{"formula": "Ca3Fe2(SiO4)3 (at 589 nm, andradite, natural mineral)", "source": "measured", "refractive index": 1.895}
{"formula": "PbFe6(SO4)4(OH)12 (at 589 nm, plumbojarosite, along c)", "source": "measured", "refractive index": 1.786}
{"formula": "BN (film, sputtered film, visible range)", "source": "measured", "refractive index": 1.67}
{"formula": "RbTiOPO4 (at 633 nm, greatest principal value)", "source": "measured", "refractive index": 1.8858}
{"formula": "Ca4Al2Fe2O10 (at 589 nm, orthorhombic, least principal value)", "source": "measured", "refractive index": 1.96}
{"formula": "BeO (P63mc, bromellite, electronic long-wavelength limit, extrapolated from dispersion, along c)", "source": "measured", "refractive index": 1.724}
{"formula": "MgCO3 (at 589 nm, trigonal, least principal value)", "source": "measured", "refractive index": 1.51}
{"formula": "NaH2AsO4(H2O) (at 671 nm, orthorhombic, least principal value)", "source": "measured", "refractive index": 1.5341}